Reported measurements

composition	density (lab-measured) [g/cm³]
Ce (Im-3m, δ (bcc), 1000 K)	6.65
CsGaGeS4 (monoclinic, from X-ray cell)	3.324
SnTe (Fm-3m, NaCl type)	6.48
NaNO3 (solid at melting point, 581 K)	2.122